Measured properties

| composition | extinction coefficient, measured |
|---|---|
| InP (at 221.4 nm, 524 K) | 2.3266 |
| Ti (at 633 nm) | 2.93 |
| Pt (at 668 nm, electrolytic) | 3.66 |
| Au ((110) face, at 12398 nm, electropolished) | 82.83 |
| Sn (film, at 1500 nm, 78 K) | 7.98 |
| W (at 4762 nm) | 16.7 |
| Cr (film, at 1500 nm, indicative, varies with preparation) | 4.784 |
| Si (at 13.5 nm, from tabulated atomic scattering factors) | 0.00183 |
| Nb (at 488 nm) | 3.04 |
| InAs (at 590.4 nm) | 0.712 |
| Co (at 650 nm) | 4.4 |
| InP (at 20660 nm) | 0.0146 |
| Sn (film, at 10000 nm, white tin, 78 K) | 55.8 |
| InP (at 619.9 nm, 245 K) | 0.41194 |
| InP (at 600 nm) | 0.32 |
| Co (at 589 nm) | 4 |